When Au0.235Cu0.312Zn0.453 (Fm-3m, β″, Heusler (Cu2MnAl type)) is measured, the unit cell is a = 6.098 Å.
Researchers measured CoSe (P63/mmc, NiAs type (B8)) and found that its unit cell is a = 3.62 Å, c = 5.29 Å.
When PbFe6O10 (hexagonal) is measured, the unit cell is a = 11.8 Å, c = 23.15 Å.
When KCl is measured, the unit cell is a = 6.293 Å.
Researchers measured TaB2 (hexagonal) and found that its unit cell is a = 3.09 Å, c = 3.24 Å.
Researchers measured SrHCl (P4/nmm, PbFCl type) and found that its unit cell is a = 4.092 Å, c = 6.947 Å.
When Cu2SiS3 (low-temperature, 298 K) is measured, the unit cell is a = 5.29 Å, c = 10.156 Å.
When LaPdMg (P-62m, ZrNiAl type) is measured, the unit cell is a = 7.736 Å.